Values from experiment

## BeO (298 K)
Experimental results
formation enthalpy: -608.4 kJ/mol

## Rb2S (298 K)
Experimental results
formation enthalpy: -365 kJ/mol

## Ti2O3 (298 K)
Experimental results
formation enthalpy: -1536 kJ/mol

## CaB4O7 (298 K)
Experimental results
formation enthalpy: -3488 kJ/mol

## FeCl2(H2O)2 (monoclinic, 298 K)
Experimental results
formation enthalpy: -956.5 kJ/mol

## NiSb2 (ε)
Experimental results
formation enthalpy: -74.1 kJ/mol

## ThO2 (cubic)
Experimental results
formation enthalpy: -1227 kJ/mol

## CdBr2 (hexagonal, 298 K)
Experimental results
formation enthalpy: -316 kJ/mol

## CsBrO3 (298 K)
Experimental results
formation enthalpy: -374.5 kJ/mol

## SiC (cubic)
Experimental results
formation enthalpy: -65 kJ/mol

## Ti2O3 (298 K)
Experimental results
formation enthalpy: -1537 kJ/mol

## CaHPO4(H2O)2 (298 K)
Experimental results
formation enthalpy: -2408.7 kJ/mol

## Gd2(SeO3)3(H2O)8 (amorphous, amorphous precipitate, 298.15 K)
Experimental results
formation enthalpy: -5168 kJ/mol

## AlF3 (298 K)
Experimental results
formation enthalpy: -1511.1 kJ/mol

## C8Cs
Experimental results
formation enthalpy: -83.2 kJ/mol

## Ge3Bi2Te6
Experimental results
formation enthalpy: -234 kJ/mol

## PbBr2 (298 K)
Experimental results
formation enthalpy: -277.6 kJ/mol

## NiCl2 (298 K)
Experimental results
formation enthalpy: -315.8 kJ/mol

## ZrSi
Experimental results
formation enthalpy: -148 kJ/mol

## CaHg2 (298 K)
Experimental results
formation enthalpy: -169 kJ/mol

## Fe0.942O (wustite)
Experimental results
formation enthalpy: -266.27 kJ/mol

## CoSe (hexagonal)
Experimental results
formation enthalpy: -79 kJ/mol

## SiO2 (α-cristobalite, 298 K)
Experimental results
formation enthalpy: -909 kJ/mol

## NiFe2O4 (298 K)
Experimental results
formation enthalpy: -1084 kJ/mol